According to lab measurements, Cr7Te8 (ordered) has a Curie temperature of 332 K.
In the laboratory, Ni49.0Mn29.6Ga21.4 shows a Curie temperature of 369 K.